As measured, CuIO3(OH) (at 589 nm, salesite, single value) is found to have a refractive index of 2.07.
As measured, Na6Ca(CO3)(AlSiO4)6(H2O)2 (at 589 nm, cancrinite, single value) is found to have a refractive index of 1.52.
As measured, Co(NO3)2(H2O)6 (at 589 nm, 298 K) is found to have a refractive index of 1.52.
Al2O3 (R-3c, at 4000 nm, sapphire, along c) was studied experimentally, and its refractive index equals 1.67.
Mn2Cl(OH)3 (at 589 nm, kempite, greatest principal value) was studied experimentally, and its refractive index equals 1.698.
As measured, TlCl (at 750 nm) is found to have a refractive index of 2.2.
As measured, In2O3 (at 500 nm) is found to have a refractive index of 2.122.
As measured, Be3Al2Si6O18 (at 589 nm, beryl, natural gem, in the basal plane) is found to have a refractive index of 1.575.
Ca3Si2O7 (Ima2, at 589 nm, kilchoanite, greatest principal value) was studied experimentally, and its refractive index equals 1.65.
LiNbO3 (at 532 nm, trigonal, along c) was studied experimentally, and its refractive index equals 2.2265.
As measured, Pt (at 540 nm, 298 K) is found to have a refractive index of 2.1.
NaMg3B3Al6Si6O27(OH)4 (at 589 nm, tourmaline, along c) was studied experimentally, and its refractive index equals 1.619.
KNO3 (at 589 nm, niter, least principal value) was studied experimentally, and its refractive index equals 1.334.
As measured, Al2O3 (at 5000 nm) is found to have a refractive index of 1.61.
As measured, CaF2 (at 486 nm, 297 K) is found to have a refractive index of 1.437.
As measured, NH4Cl (at 431 nm, α, CsCl type) is found to have a refractive index of 1.6613.
InN (film, 3e+20 carriers per cm³, at 821 nm, 300 K) was studied experimentally, and its refractive index equals 2.93.
CaAl2Si7O18(H2O)6 (at 589 nm, heulandite, mean refractive index) was studied experimentally, and its refractive index equals 1.5.
As measured, SiO2 (amorphous, at 60 nm, fused silica) is found to have a refractive index of 0.862.
As measured, Cs2Cu(SO4)2(H2O)6 (at 671 nm, greatest principal value) is found to have a refractive index of 1.5122.
ZrO2 (film, at 600 nm) was studied experimentally, and its refractive index equals 2.16.
As measured, Ga (film, at 640 nm, thin solid film) is found to have a refractive index of 1.5447.
As measured, MgF2 (at 300 nm, tetragonal, along c) is found to have a refractive index of 1.4055.
As measured, CaF2 (Fm-3m, at 8000 nm, fluorite, read from a plotted curve) is found to have a refractive index of 1.352.
MgHAsO4(H2O)4 (at 589 nm, brassite, biaxial crystal) was studied experimentally, and its refractive index equals 1.546.
SiO2 (amorphous, at 230.21 nm, fused silica, 1101 K) was studied experimentally, and its refractive index equals 1.5358.
As measured, ZnS (P63mc, wurtzite) is found to have a refractive index of 2.4.
As measured, K2Mg(SO4)2(H2O)4 (at 589 nm, leonite, middle principal value) is found to have a refractive index of 1.481.
MgAl2O4 (Fd-3m, at 589 nm, spinel) was studied experimentally, and its refractive index equals 1.717.
As measured, CsI (at 489 nm) is found to have a refractive index of 1.8115.
Hf(OH)2Mo2O7(H2O)2 (powder, tetragonal, optically isotropic) was studied experimentally, and its refractive index equals 1.82.
As measured, Ag3SbS3 (at 10600 nm, along c, 293 K) is found to have a refractive index of 2.61.